yttrium palladium borocarbide (YPd2B2C)
Band gap: 0 eV

C (diamond)
Band gap: 5.47 eV

Mo2GaC
Band gap: 0 eV

Nb2CS2
Band gap: 0 eV

Ta2AlC
Band gap: 0 eV

V2GeC
Band gap: 0 eV